Reported measurements

In the laboratory, NaI (doped with 0.1% Tl) shows a density of 3.67 g/cm³.
According to lab measurements, Mg2Al4Si5O18 (cordierite) has a density of 2.59 g/cm³.
According to lab measurements, Mn15C4 has a density of 7.3 g/cm³.
In the laboratory, Cu2GeSe3 shows a density of 5.57 g/cm³.
In the laboratory, LaCrS3 (P21/c, monoclinic) shows a density of 4.22 g/cm³.
In the laboratory, CuY3GeSe7 (hexagonal, calculated from X-ray cell) shows a density of 5.773 g/cm³.
According to lab measurements, CrN (Fm-3m, NaCl type) has a density of 6.14 g/cm³.
In the laboratory, Ti (α, 293 K) shows a density of 4.5 g/cm³.
In the laboratory, CeB4 shows a density of 5.74 g/cm³.
In the laboratory, Rh2Si (Pnma, α-Co2Si type) shows a density of 9.9 g/cm³.
In the laboratory, CuCl2(NH4Cl)2(H2O)2 (given as specific gravity) shows a density of 1.9 g/cm³.
In the laboratory, As2O3 (Fd-3m, arsenolite, X-ray density) shows a density of 3.865 g/cm³.
In the laboratory, Mo shows a density of 10.16 g/cm³.
In the laboratory, Pd (Fm-3m, fcc, 298 K) shows a density of 12.01 g/cm³.
In the laboratory, Be3Al2Si6O18 (emerald, 290 K) shows a density of 2.7 g/cm³.
In the laboratory, Al2SiO5 (kyanite) shows a density of 3.59 g/cm³.
In the laboratory, HfTe5 (Cmcm) shows a density of 6.858 g/cm³.
According to lab measurements, Be (wire) has a density of 1.83 g/cm³.
In the laboratory, CoSiF6(H2O)6 (292 K) shows a density of 2.113 g/cm³.
In the laboratory, KAlSiO4 shows a density of 2.5 g/cm³.
In the laboratory, Cu2GeSe3 (tetragonal, directly measured) shows a density of 5.57 g/cm³.
According to lab measurements, Ba2NaNb5O15 (tungsten bronze) has a density of 5.4 g/cm³.
According to lab measurements, K2(UO2)2(VO4)2(H2O)3 (carnotite) has a density of 4.6 g/cm³.
In the laboratory, CaEr2Se4 (rhombohedral) shows a density of 5.86 g/cm³.